According to lab measurements, Cs (polycrystal, 100 K) has a resistivity of 5.28 μΩ cm.
According to lab measurements, LaB6 (zone-melted, 298 K) has a resistivity of 9.1 μΩ cm.
In the laboratory, Re (not corrected for thermal expansion, 293 K) shows a resistivity of 18.2 μΩ cm.
In the laboratory, Os (273 K) shows a resistivity of 8.12 μΩ cm.
According to lab measurements, Tm (along c, 298 K) has a resistivity of 46 μΩ cm.
According to lab measurements, NbB2 (1300 K) has a resistivity of 53 μΩ cm.
According to lab measurements, V (273 K) has a resistivity of 18.14 μΩ cm.
According to lab measurements, W (aged filament, 1400 K) has a resistivity of 36.37 μΩ cm.
According to lab measurements, Fe3.7Co67.3Cr4Si16B9 (amorphous) has a resistivity of 180 μΩ cm.
According to lab measurements, AgMo6Te6 (parallel to the Mo3Te3 chains, along c, 298 K) has a resistivity of 159 μΩ cm.
In the laboratory, Mg (hcp, 293 K) shows a resistivity of 4.45 μΩ cm.
According to lab measurements, Rh (373 K) has a resistivity of 6.6 μΩ cm.
According to lab measurements, Cu (fcc, 273 K) has a resistivity of 1.543 μΩ cm.
According to lab measurements, La (residual resistivity subtracted, 200 K) has a resistivity of 61 μΩ cm.
In the laboratory, Hg (α, rhombohedral, polycrystalline average obtained from single-crystal values, 227.6 K) shows a resistivity of 21.2 μΩ cm.
In the laboratory, UGa2 (300 K) shows a resistivity of 325 μΩ cm.
According to lab measurements, TiC (ceramic, 1473 K) has a resistivity of 150 μΩ cm.
In the laboratory, Ag (given as conductivity) shows a resistivity of 1.47 μΩ cm.
According to lab measurements, FeCo (V-free equiatomic alloy, 298 K) has a resistivity of 7 μΩ cm.
According to lab measurements, Al (electrical conductivity, 293 K) has a resistivity of 2.8 μΩ cm.
In the laboratory, LaB6 (melted, single-phase, 298 K) shows a resistivity of 8.5 μΩ cm.
In the laboratory, Y (hcp, 298 K) shows a resistivity of 59.6 μΩ cm.
In the laboratory, W (film, as-deposited sputtered film, about 0.1 um thick) shows a resistivity of 12 μΩ cm.
According to lab measurements, Al (polycrystal, 500 K) has a resistivity of 4.99 μΩ cm.